{"formula": "DyIrSi3", "source": "experimental", "magnetic order": "antiferromagnetic"}
{"formula": "MnCr2S4 (Fd-3m, spinel)", "source": "experimental", "magnetic order": "ferrimagnetic"}